| composition | melting point [°C], experimental |
|---|---|
| PbI2 (P-3m1, CdI2 type) | 400 |
| CoGe (incongruent) | 982 |
| W5Si3 (I4/mcm, D8m, W5Si3 type) | 2350 |
| Al2O3 (corundum, impure natural mineral) | 2050 |
| Pb (99.9% chemical lead, trace Cu and Ag) | 325.6 |
| Ba2.7Ga5.4Ge3.6S18 (trigonal) | 977 |
| ThN (under about 2 atm nitrogen) | 2820 |
| B2H7N | -66.5 |
| Al (Fm-3m, fcc) | 661 |
| CoFe2O4 | 1570 |
| FeAsO4 | 830 |
| V2C (hcp) | 2200 |
| GdVO4 (Nd-doped laser crystal) | 1800 |
| KH2PO4 | 252.6 |
| Al2O3 (corundum (ruby), ruby, 0.05 wt% chromium oxide doping) | 2040 |
| NaGaCl4 | 169 |